Experimental results

In the laboratory, Mg1.678Fe0.273Mn0.016Ca0.021Ti0.001Cr0.018Si1.982Al0.012O6 (orthopyroxene, Fe2+ at M2 site, for Fe, 80 K) shows a quadrupole splitting of 2.13 mm/s. According to lab measurements, YBa2Cu2.94Fe0.06O7 (powder, second of three doublets; oxygen content 7-delta, for Fe, 300 K) has a quadrupole splitting of 1.22 mm/s. In the laboratory, Fe9(PO4)O8 (Fe(4) octahedral Fe(II), second doublet, fit model I, for Fe, 292 K) shows a quadrupole splitting of 1.46 mm/s. In the laboratory, KAl3Si3O10(OH)2 (muscovite, Fe2+ impurity, cis octahedral site, for Fe, 298 K) shows a quadrupole splitting of 3.04 mm/s. According to lab measurements, Fe9O3(Si6O17)(OH)5 (P21/c, deerite, Fe2+-Fe3+ electron exchange doublet; natural sample, minor Mg, Al, for Fe, 375 K) has a quadrupole splitting of 1.03 mm/s. According to lab measurements, SnO (for Sn, 78 K) has a quadrupole splitting of 1.43 mm/s. In the laboratory, Fe2O3 (R-3c, hematite, hematite component in archaeological furnace lump, possibly impure, for Fe, 298 K) shows a quadrupole splitting of 0.214 mm/s. In the laboratory, AuCl (for Au, 4.2 K) shows a quadrupole splitting of 4.65 mm/s. In the laboratory, FeAsS (arsenopyrite, main Fe site with 3S3As ligands, natural mineral, multi-doublet fit, for Fe) shows a quadrupole splitting of 1.08 mm/s. In the laboratory, Fe2F5(H2O)2 (Fe2+ site, for Fe, 80 K) shows a quadrupole splitting of 3.31 mm/s. According to lab measurements, CaMg2.3Al0.7Fe0.1Al2.7Si1.2O10(OH)2 (mica, octahedral Fe2+, 30% of area, for Fe, 298 K) has a quadrupole splitting of 2.34 mm/s. In the laboratory, MgTiO3 (dilute Fe probe, for Fe, 298 K) shows a quadrupole splitting of 0.5 mm/s. In the laboratory, Ce3Fe25.0Cr4.0 (Fe site group 1 of 5, for Fe, 4.2 K) shows a quadrupole splitting of 0.04 mm/s. In the laboratory, FeNbO4 (Fe3+ doublet, for Fe, 300 K) shows a quadrupole splitting of 0.39 mm/s. According to lab measurements, GdFe5Al7 (I4/mmm, ThMn12 type, for Gd) has a quadrupole splitting of 0.4 mm/s. According to lab measurements, FePO4 (orthorhombic, for Fe) has a quadrupole splitting of 1.53 mm/s. According to lab measurements, FeF3 (P6/mmm, hexagonal tungsten bronze, paramagnetic state, for Fe) has a quadrupole splitting of 0.2 mm/s. In the laboratory, Fe6(OH)12CO3(H2O)3 (carbonate green rust, Fe(II) doublet D2, for Fe, 298 K) shows a quadrupole splitting of 1.91 mm/s. In the laboratory, Cs4Sn(HPO3)3 (for Sn) shows a quadrupole splitting of 1.7 mm/s. In the laboratory, SnF2 (orthorhombic, for Sn) shows a quadrupole splitting of 2.18 mm/s. In the laboratory, FeIn2S4 (inverse spinel, for Fe, 298 K) shows a quadrupole splitting of 3.23 mm/s. According to lab measurements, FeOOH (powder, goethite, natural, in sedimentary rock, possibly Al/Ti substituted, for Fe, 78 K) has a quadrupole splitting of 0.25 mm/s. According to lab measurements, Fe4(OH)8Cl (green rust GR1, Fe(II) doublet D2, for Fe, 78 K) has a quadrupole splitting of 2.6 mm/s. According to lab measurements, Na2MnFeF7 (two Fe sites unresolved, for Fe, 297 K) has a quadrupole splitting of 0.5 mm/s.